Laboratory data

| compound | Curie-Weiss temperature [K], measured |
|---|---|
| LaMn0.05Ni0.95O3 | 0 |
| CuCr1.2Ti0.8S4 (Fd-3m, spinel) | 105 |
| NdAlO3 (powder, Curie-Weiss fit below 325 K) | -67 |
| Pr0.75Na0.25Mn0.9Fe0.1O3 (polycrystal, 1/chi extrapolated to zero, in 0.01 T field) | 96 |
| CoF2 (P42/mnm, rutile, Curie-Weiss fit above about 50 K) | -50 |
| Gd2BrC | 123 |
| EuGd2S4 (I-43d, Th3P4 type) | 1 |
| EuSe | 8.5 |
| Cs3CoCl5 (Curie-Weiss fit with temperature-independent term, 0.1 T, along c, 30 to 300 K) | 3.98 |
| DyCo2Si2 (I4/mmm) | -35 |
| Mn4Nb2O9 (P-3c1) | -250 |
| MnTiO3 (R-3, ilmenite) | -220 |
| Gd2(SO4)3 (Curie-Weiss fit 82.4 to 720.8 K) | 0.4 |
| Ce (γ, polycrystal or average) | -50 |
| CeS (Fm-3m, cubic) | -45 |
| Nb2Co4O9 | -10 |
| PrRh2Zn20 (Fd-3m, CeCr2Al20 type, fit from 30 to 300 K) | -4.8 |
| Nd (α, polycrystal or average) | 3.3 |
| Ce2In (fit above about 73 K) | -1 |
| NdOs4As12 (Im-3, filled skutterudite, Curie-Weiss fit above about 60 K) | -15.2 |
| MnGeO3 (R-3, ilmenite, fit below 300 K) | -310 |
| Gd2(SO4)3(H2O)8 (powder, derived from magnetisation at 4.215 K) | 0.13 |
| ErAl1.77Ni0.23 | 9 |
| Er2(SO4)3(H2O)8 (powder, Curie-Weiss fit 83.8-289.2 K) | -5.9 |
| GdVO3 (Gd sublattice, fitted below the V ordering temperature) | -5 |
| Ni2MnGa (Fm-3m, L2_1) | 381 |
| Cs2NpO2Cl4 (Cs2UO2Cl4 type, fit between 100 and 300 K) | -216 |
| MnAu3 (orthorhombic, approximate, fit above 150 K) | 200 |
| ErMnO3 (hexagonal, rare-earth sublattice, Curie-Weiss fit below the Mn Néel temperature TN1) | -10.5 |
| CeAg2Sn2 | 0.9 |
| K5V3F14 (chiolite type) | -77 |
| ZnMnO3 (R-3, ilmenite) | 6 |